Reported measurements

- Sr2WMnO6 (double perovskite, type II): magnetic order (measured) antiferromagnetic